Measured properties

## W (cubic, adiabatic, 298 K)
Lab-measured results
elastic constant C44: 161 GPa